## Fe72B28 (amorphous, rapidly quenched, 298 K)
Experimental results
saturation magnetisation: 1.4 T